Values from experiment

Experiments find that Al2O3 (R-3c, α (corundum)) has a thermal conductivity of 20 W/(m K). Experiment gives NH4H2PO4 (in the basal plane, 342 K) a thermal conductivity of 1.34 W/(m K). Experiment gives C (graphite, 373 K) a thermal conductivity of 180 W/(m K). Experiment gives Cd (hexagonal, 298 K) a thermal conductivity of 96.8 W/(m K). Experiment gives Bi2Te2.7Se0.3 (film, n-type, nanocrystalline, 10 nm grains, unannealed, 300 K) a thermal conductivity of 0.61 W/(m K). Experiment gives Si3N4 (ceramic, hot-pressed, typical value, 298 K) a thermal conductivity of 29 W/(m K). Experiments find that SiO2 (quartz, along c, 379 K) has a thermal conductivity of 8.15 W/(m K). Experiments find that Si3N4 (ceramic, β, textured, perpendicular to grain orientation, 5 wt% Y2O3 additive, 298 K) has a thermal conductivity of 60 W/(m K). Experiment gives U (sintered, 99.9% purity, 773 K) a thermal conductivity of 30.3 W/(m K). Experiment gives Ga2O3 (β, along [100], 298 K) a thermal conductivity of 14.9 W/(m K). Experiment gives ZnGa2O4 (Fd-3m, spinel, 298 K) a thermal conductivity of 22.13 W/(m K). Experiment gives NiO (ceramic, 11.5% porosity, 300 K) a thermal conductivity of 20 W/(m K). Experiment gives Cu (422 K) a thermal conductivity of 372 W/(m K). Experiments find that Co (673 K) has a thermal conductivity of 63.71 W/(m K). Experiments find that SiC (ceramic, sintered) has a thermal conductivity of 75 W/(m K). Experiment gives KI (typical value, depends on purity and specimen size, 0.6 K) a thermal conductivity of 22 W/(m K). Experiments find that NiAl (Pm-3m, B2, from diffusivity, specific heat and density, 873 K) has a thermal conductivity of 76 W/(m K). Experiments find that Si (polycrystal, dense, fine-grained, typical value, 298 K) has a thermal conductivity of 150 W/(m K). Experiments find that ZrO2 (film, effective value, 40 um film on fused SiO2, includes interface resistance, Biot number 0.001 assumed, 298 K) has a thermal conductivity of 0.25 W/(m K). Experiments find that Cu0.581Ni0.419 (composition converted from weight %, 273.15 K) has a thermal conductivity of 22.2 W/(m K). Experiments find that SiC (hexagonal (4H/6H)) has a thermal conductivity of 500 W/(m K). Experiment gives Al2O3 (polycrystal, 400 K) a thermal conductivity of 26.5 W/(m K). Experiment gives Al (373 K) a thermal conductivity of 228 W/(m K). Experiment gives Sn (film, electrodeposited) a thermal conductivity of 62.8 W/(m K).